formula	core-level binding energy (experimental) [eV]
PbCN2 (4f7/2, for Pb)	137.5
Eu2O3 (4s, for Eu)	360
Ta2O5 (film, 4f7/2, in passive film on Ni superalloy, for Ta)	26
In43.40Sn4.18O52.41 (film, O 1s, tin-doped indium oxide, Ar-sputtered surface, for O)	529.9
PbO2 (4f7/2, for Pb)	137.4
DyFeO3 (powder, orthorhombic perovskite, 2p1/2, for Fe)	723.7
Zr (4p, for Zr)	29
Hf (5p3/2, for Hf)	31
Fe (2p3/2, for Fe)	706.75
Pd (M5 (3d5/2), for Pd)	335
Hg2Cl2 (calomel, 4f5/2, ref Au 4f7/2 84.0 eV, for Hg)	104.4
Ni(OH)2 (film, 2p3/2, passive film on Ni, fitted component, for Ni)	856.6